| formula | bulk modulus [GPa], experimental |
|---|---|
| ZnS (sphalerite, adiabatic, 298 K) | 77.1 |
| TiC (298 K) | 241 |
| B2O3 (amorphous, glass) | 14.2 |
| Nb (from measured single-crystal elastic constants, 103 K) | 160.7 |
| SiO2 (stishovite, adiabatic, Voigt-Reuss-Hill average, 298 K) | 316 |
| KI (Fm-3m, NaCl structure, adiabatic, 298 K) | 11.7 |
| MgSiO3 (orthorhombic perovskite, 298 K) | 246 |
| (C59N)2 (hexagonal, isothermal) | 21.5 |
| MnS (isothermal, 298 K) | 81 |
| (Fe0.85Mn0.15)3Al2Si3O12 (Ia-3d, garnet, isothermal, Hill average from single-crystal constants, 298 K) | 175.41 |
| AgCl0.195Br0.805 (isothermal) | 37.9 |
| Fe2SiO4 (Pnma, powder, fayalite, pressure derivative assumed 4) | 124 |
| Mg2SiO4 (Pnma, olivine, isothermal, Hill average from single-crystal constants, 298 K) | 127.51 |
| Cu (soft, 293 K) | 140 |
| Ge | 79 |
| (Mg0.85Fe0.11)2SiH0.16O4 (Fd-3m, ringwoodite, adiabatic, hydrous, 298 K) | 177.1 |